Values from experiment

- CuInSe2 (300 K): electron mass (lab-measured) 0.09 m_e
- Ge (L valley, longitudinal): electron mass (lab-measured) 1.57 m_e